## TlPbI3 (along a)
Measured results
longitudinal speed of sound: 2.1 km/s